Reported measurements

Task: give the experimental result for SiC (maximum, equilibrium, for Ge, 2773 K).
Answer: solid solubility 3e+20 per cm³

Q: What solid solubility has been measured for Ge (maximum, approximate, for Ni)?
A: 8e+15 per cm³.

Q: What solid solubility has been measured for Si (for Ga, 1373 K)?
A: 3.5e+19 per cm³.

Q: What solid solubility has been measured for Si (total Ag, including trapped atoms, for Ag, 1598 K)?
A: 9.2e+15 per cm³.

Task: give the experimental result for SiC (maximum, doped during sublimation growth, for In).
Answer: solid solubility 9.2e+16 per cm³

Q: What solid solubility has been measured for SiC (maximum, high temperature (about 2400 C), for Be)?
A: 8e+20 per cm³.

Q: What solid solubility has been measured for CdTe (maximum, at minimum Cd vapour pressure, for Ge, 953 K)?
A: 4e+19 per cm³.

Task: give the experimental result for InAs (maximum, for Se, 1023 K).
Answer: solid solubility 4e+20 per cm³